Q: What activation energy of diffusion has been measured for Al2O3 (R-3c, corundum, for O, along c, 1773 to 1993 K)?
A: 636 kJ/mol.

Q: What activation energy of diffusion has been measured for Fe (Im-3m, α, ferromagnetic, for Ni, 873 to 953 K)?
A: 246 kJ/mol.